Reported measurements

Nb2O5 (theoretical (fully dense)) by measurement -> density 4.47 g/cm³
CdTe (F-43m, zincblende) by measurement -> density 5.854 g/cm³
BaHPO4 (293 K) by measurement -> density 4.16 g/cm³
Cu (300 K) by measurement -> density 8.95 g/cm³
Lu (P63/mmc, hcp, 298 K) by measurement -> density 9.842 g/cm³
CsSb (P212121) by measurement -> density 4.58 g/cm³
Ca4(Si3O9)(OH)2 (P-1, foshagite, calculated from X-ray cell) by measurement -> density 2.736 g/cm³
GdN (cubic) by measurement -> density 9.14 g/cm³
HgTlTe2 (tetragonal, calculated from X-ray cell) by measurement -> density 8.37 g/cm³
Co (hcp, 298 K) by measurement -> density 8.8 g/cm³
KMg3AlSi3O10F2 (fluorophlogopite, synthetic mica, given as specific gravity) by measurement -> density 2.88 g/cm³
CaSO4(H2O)0.5 (C2) by measurement -> density 2.7 g/cm³
Al by measurement -> density 2.65 g/cm³
Ta2B (tetragonal, theoretical density from lattice) by measurement -> density 15.21 g/cm³
GaTe (solid at the melting point, 1097 K) by measurement -> density 5.32 g/cm³
CaZrSi3O9(H2O)2 (calcium catapleiite, specific gravity, natural mineral) by measurement -> density 2.77 g/cm³
CdS (F-43m, hawleyite, calculated from cell) by measurement -> density 4.87 g/cm³
Mn3(AsO4)(OH)3(H2O) (hemafibrite, highest of several measured values) by measurement -> density 3.65 g/cm³
P4S7 (P21/c) by measurement -> density 2.19 g/cm³
PtS2 (298 K) by measurement -> density 7.66 g/cm³
Fe3O4 (Fd-3m, magnetite (spinel)) by measurement -> density 5.21 g/cm³
MgB6O10(H2O)5 (Pbca, aksaite) by measurement -> density 1.99 g/cm³
PbTe (303.2 K) by measurement -> density 8.2379 g/cm³
RhSb3 (Im-3, skutterudite, 298 K) by measurement -> density 7.9 g/cm³